Values from experiment

| formula | static permittivity, measured |
|---|---|
| Bi0.68Pb0.32Fe0.54Zn0.07Ti0.39O3 (ceramic, perovskite, fine-grained, poled, along poling direction) | 302 |
| Pb(Zr0.52Ti0.48)O3 (film, perovskite, 200 nm film on fused silica, in-plane field) | 650 |
| PbZr0.5Ti0.5O3 (film, sol-gel film on Pt) | 500 |
| Sr(Ga0.5Ta0.5)O3 (cubic) | 26.9 |